Measured properties

composition & method & Young's modulus [GPa] \\
\hline
SiC (whisker, along whisker axis, supplier data) & experiment & 483 \\
Cr (bulk, approximate value) & experiment & 300 \\